As measured, C (Fd-3m, diamond, 293 K) is found to have a heat capacity of 6.14 J/(mol K). As measured, Sb (mean over 0 to 100 C, 273 to 373 K) is found to have a heat capacity of 25.7 J/(mol K). Ta2O5 (294.2 K) was studied experimentally, and its heat capacity equals 134.3 J/(mol K). Zr (298 K) was studied experimentally, and its heat capacity equals 27.4 J/(mol K). As measured, SiC (α, hexagonal, 298 K) is found to have a heat capacity of 26.7 J/(mol K). As measured, Cu (mean over 15-100 C, 288 to 373 K) is found to have a heat capacity of 24.74 J/(mol K). CsCl (alpha, 298.15 K) was studied experimentally, and its heat capacity equals 52.442 J/(mol K). As measured, S (rhombic, 298 K) is found to have a heat capacity of 22.59 J/(mol K). As measured, ZnFe2O4 (301.82 K) is found to have a heat capacity of 143.6 J/(mol K). H2O (ice, 271 K) was studied experimentally, and its heat capacity equals 37.83 J/(mol K). Nd (293 K) was studied experimentally, and its heat capacity equals 27 J/(mol K). As measured, SiO2 (amorphous, normal conditions) is found to have a heat capacity of 43.8 J/(mol K). Al2O3 (ceramic, representative value for sintered bodies) was studied experimentally, and its heat capacity equals 85.5 J/(mol K). As measured, Sb (rhombohedral) is found to have a heat capacity of 24.4 J/(mol K). LiNbO3 (R3c, congruent composition) was studied experimentally, and its heat capacity equals 93 J/(mol K). Zn (rounded mean value near room temperature, 298 K) was studied experimentally, and its heat capacity equals 24.2 J/(mol K). As measured, SiO2 (α-tridymite, 298 K) is found to have a heat capacity of 44.25 J/(mol K). As measured, TaBr5 (Pbam, orthorhombic, 298 K) is found to have a heat capacity of 155.7 J/(mol K). As measured, Co (mean over 15-100 C, 288 to 373 K) is found to have a heat capacity of 26 J/(mol K). As measured, Au (near room temperature) is found to have a heat capacity of 25.4 J/(mol K). MgO (mean over 0-100 C, 273 to 373 K) was studied experimentally, and its heat capacity equals 37.4 J/(mol K). Na2CO3(H2O)10 (298 K) was studied experimentally, and its heat capacity equals 536 J/(mol K). Tl (293 K) was studied experimentally, and its heat capacity equals 26.5 J/(mol K). As measured, SrCl2 (298.46 K) is found to have a heat capacity of 76.08 J/(mol K).